Experimental results

As measured, Ag (printed as conductivity, 293 K) is found to have a resistivity of 1.6 μΩ cm.
As measured, Zr0.5Nb0.5C (before irradiation) is found to have a resistivity of 68 μΩ cm.